{"formula": "La2Cu0.5Mn1.5O6 (Pnma, powder, orthorhombic perovskite, Mn(Cu)-O1, mixed Mn/Cu site, for Mn-O, 298 K)", "source": "lab-measured", "bond length [Å]": 1.9608}
{"formula": "CsCr(SO4)2(H2O)12 (alum, for Cr-O)", "source": "lab-measured", "bond length [Å]": 1.959}
{"formula": "Mg0.75Fe1.10Mn0.15SiO4 (Pnma, olivine (hortonolite), M2 site, polyhedron mean, for (Fe,Mg)-O)", "source": "lab-measured", "bond length [Å]": 2.167}
{"formula": "YBa2Cu3O7 (Pmmm, orthorhombic, for Cu-O, 298 K)", "source": "lab-measured", "bond length [Å]": 1.96}
{"formula": "Co2SiO4 (Fd-3m, γ (spinel), average metal-oxygen distance, for Co-O)", "source": "lab-measured", "bond length [Å]": 2.1}
{"formula": "B (α-rhombohedral, mean within icosahedra, for B-B)", "source": "lab-measured", "bond length [Å]": 1.77}
{"formula": "NH4(UO2)(AsO4)(H2O)3 (shortest bond, in uranyl group, for U-O)", "source": "lab-measured", "bond length [Å]": 1.73}
{"formula": "RuSb2 (Pnnm, marcasite/loellingite type, two of the six cation-anion bonds, for Ru-Sb, 298 K)", "source": "lab-measured", "bond length [Å]": 2.618}